Reported measurements

formula, source, ferroelectric Curie temperature [°C]
"Bi0.5Pb0.5Sc0.25Fe0.25Ti0.5O3 (ceramic, near morphotropic phase boundary)", experimental, 440
"Sr2Bi4Ti5O18 (ceramic, solid-state reaction)", experimental, 285